Reported measurements

When ReCl5 (from chi*T at the stated temperature, no Weiss correction, for Re, 123 K) is measured, the effective paramagnetic moment is 1.4 μB. When PrCo4P9Ge3 (Im-3, filled skutterudite, for Pr) is measured, the effective paramagnetic moment is 3.6 μB. Researchers measured HoPt2 (for Ho) and found that its effective paramagnetic moment is 11 μB. Researchers measured TbCo1.8B2 (for Tb) and found that its effective paramagnetic moment is 9.6 μB. Researchers measured MnSn2 (I4/mcm, CuAl2 (C16) type, for Mn) and found that its effective paramagnetic moment is 3.4 μB. Researchers measured PrRh2Ge2 (for Pr) and found that its effective paramagnetic moment is 3.9 μB. When Ce7Ni3 (for Ce) is measured, the effective paramagnetic moment is 2.4 μB. Researchers measured NpRh2Sn (Pnma, polycrystal, Fe3C type, for Np) and found that its effective paramagnetic moment is 2.4 μB. When GdNi1.05Al0.95 (P-62m, Fe2P type, for Gd) is measured, the effective paramagnetic moment is 8.9 μB. When USbSe (P4/nmm, PbFCl type, for U) is measured, the effective paramagnetic moment is 3.3 μB. When ZrZn2 (per formula unit, itinerant ferromagnet, for Zr) is measured, the effective paramagnetic moment is 1.4 μB. Researchers measured YbNi2B2C (powder, Curie-Weiss fit above 150 K, for Yb) and found that its effective paramagnetic moment is 4.7 μB. Researchers measured (N2H5)2Cr(SO4)2(H2O) (for Cr, 300 K) and found that its effective paramagnetic moment is 4.9 μB. Researchers measured LiFePO4 (powder, HTR sample before water immersion, under 1% Li vacancies, ferric oxide impurity contribution subtracted, for Fe) and found that its effective paramagnetic moment is 5.4 μB. Researchers measured V6O11 (low-temperature phase, between 23 and 170 K, for V) and found that its effective paramagnetic moment is 1.4 μB. When Ba2MnSe3 (for Mn) is measured, the effective paramagnetic moment is 4.9 μB. When Tb (α, for Tb, 298 K) is measured, the effective paramagnetic moment is 9.8 μB. Researchers measured KCrF3 (for Cr, 85 to 350 K) and found that its effective paramagnetic moment is 4.9 μB. When Ce0.6Nd0.4Al2 (average over both rare-earth atoms) is measured, the effective paramagnetic moment is 3 μB. When Y2Ni6.7 (for Ni) is measured, the effective paramagnetic moment is 0.83 μB. Researchers measured DyFeSi3 (for Dy) and found that its effective paramagnetic moment is 9.7 μB. When Ce10La70Ru20 (amorphous, film, approximate, Curie-Weiss fit, for Ce) is measured, the effective paramagnetic moment is 0.6 μB. Researchers measured KMnCl3 (β, for Mn) and found that its effective paramagnetic moment is 5.9 μB. Researchers measured TbS (Fm-3m, NaCl type, for Tb) and found that its effective paramagnetic moment is 9.6 μB.